As measured, Tl2Te (polycrystal, lattice part, hot-pressed, approximate) is found to have a thermal conductivity of 0.5 W/(m K).
As measured, Al (900 K) is found to have a thermal conductivity of 217.6 W/(m K).
SiO2 (amorphous, film, thermal oxide, 500 nm thick, 2140 kg/m3, 300 K) was studied experimentally, and its thermal conductivity equals 1.34 W/(m K).
As measured, In4Se2.35 (lattice part, n-type, Bridgman-grown, approximate, 660 K) is found to have a thermal conductivity of 0.7 W/(m K).
As measured, Si3N4 (ceramic, post-sintered reaction-bonded, Y2O3 + MgSiN2 additives, 0.4 wt% Al, 298 K) is found to have a thermal conductivity of 58 W/(m K).
As measured, UBi2 (300 K) is found to have a thermal conductivity of 17 W/(m K).
As measured, S (orthorhombic, solid at melting point, 387 K) is found to have a thermal conductivity of 0.241 W/(m K).
As measured, Ni (100 K) is found to have a thermal conductivity of 158 W/(m K).
As measured, NaAl11O17 (ceramic, beta alumina, nominal composition, 300 K) is found to have a thermal conductivity of 3 W/(m K).
As measured, Ag (fcc, room temperature or 0-100 C mean) is found to have a thermal conductivity of 414 W/(m K).
Si3N4 (ceramic, with 1% MgO, 1773 K) was studied experimentally, and its thermal conductivity equals 13 W/(m K).
As measured, Al0.32Ga0.68N (film, cross-plane, 423 nm layer in multilayer on Si, reduced by size effect, 300 K) is found to have a thermal conductivity of 11.2 W/(m K).
MgO (ceramic) was studied experimentally, and its thermal conductivity equals 34.33 W/(m K).
GaSb (1.5e+17 carriers per cm³, p-type, 150 K) was studied experimentally, and its thermal conductivity equals 85 W/(m K).
As measured, TiN (bulk sample) is found to have a thermal conductivity of 15 W/(m K).
SiC (ceramic, α, sintered, 873 K) was studied experimentally, and its thermal conductivity equals 49.4 W/(m K).
As measured, Al (technical conductor grade) is found to have a thermal conductivity of 209 W/(m K).
As measured, W2B5 (approximate, 1073 K) is found to have a thermal conductivity of 26 W/(m K).
(ZrO2)0.9548(Y2O3)0.0452 (1273 K) was studied experimentally, and its thermal conductivity equals 2.12 W/(m K).
As measured, Gd3Ga5O12 (Nd-doped, 1-3%) is found to have a thermal conductivity of 6.4 W/(m K).
La1.2Ce0.4Ca0.4(Zr0.7Ce0.3)2O7 (pyrochlore) was studied experimentally, and its thermal conductivity equals 1.165 W/(m K).
HfMgMo3O12 (ceramic, approximate value, porous sample corrected to full density, 298 K) was studied experimentally, and its thermal conductivity equals 1 W/(m K).
Al6Si2O13 (mullite, 0% porosity, 1473 K) was studied experimentally, and its thermal conductivity equals 3.8 W/(m K).
Cr7C3 was studied experimentally, and its thermal conductivity equals 15.1 W/(m K).
Os was studied experimentally, and its thermal conductivity equals 80 W/(m K).
Te (film, suspended 35 nm thick film, along chains, approximate, along c, 298 K) was studied experimentally, and its thermal conductivity equals 1.5 W/(m K).
Yb0.19Co4Sb12 (skutterudite, n-type, 600 K) was studied experimentally, and its thermal conductivity equals 3.8 W/(m K).
Ni0.5Mg0.5O (400 K) was studied experimentally, and its thermal conductivity equals 3.51 W/(m K).
MgO (at theoretical density, 873 K) was studied experimentally, and its thermal conductivity equals 11.51 W/(m K).
As measured, GdVO4 (I41/amd, undoped, approximate literature average, along a) is found to have a thermal conductivity of 6.5 W/(m K).
As measured, CeO2 (ceramic) is found to have a thermal conductivity of 12.1 W/(m K).
CaCO3 (calcite, along c, 373 K) was studied experimentally, and its thermal conductivity equals 2.99 W/(m K).